formula & method & density [g/cm³] \\
\hline
MgCl2 & experiment & 2.4 \\